Reported measurements

| compound | core-level binding energy [eV], experimental |
|---|---|
| SrF2 (Fm-3m, fluorite, 4p, charging and energy reference uncertain, for Sr) | 28.6 |
| CdSe (film, Cd 3d5/2, relative to valence band maximum, for Cd) | 403.86 |